Values from experiment

compound, source, linear thermal expansion coefficient [10⁻⁶/K]
"V (provisional value, 100 K)", experimental, 5.1
"Pu (δ', average over axes, 723 to 752 K)", experimental, -57.9
"SiO2 (amorphous, 298 K)", experimental, 0.49
"La0.9Sr0.1CrO3 (perovskite, in wet H2, oxygen content 3-delta, 320 to 1270 K)", experimental, 9.8
"Al2O3 (R-3c, sapphire, along a)", experimental, 7.94
"Cr2O3 (R-3c, corundum, along a, 299 to 1273 K)", experimental, 5.86
"Mo (Im-3m, bcc, 298 to 2773 K)", experimental, 8
"MgO (in air, 293 to 2573 K)", experimental, 18.6
Pd (273 to 373 K), experimental, 11.8
"ThO2 (Fm-3m, fluorite, mean linear coefficient, alpha_1000)", experimental, 9
"Bi (trigonal, 298 K)", experimental, 13.5
"KGd(WO4)2 (Yb-doped, along optical indicatrix axis, along Nm)", experimental, 11
"Ni0.47Cu0.53 (constantan, nominal 45% Ni, taken as weight percent, 298 K)", experimental, 15
"SiO2 (amorphous, glass, 273 to 1273 K)", experimental, 0.5
SrB4O7 (along a), experimental, 7
ZnSe (Kodak Irtran 4), experimental, 7.7